BeO (P63mc, ceramic, wurtzite) | measured | thermal conductivity 209 W/(m K)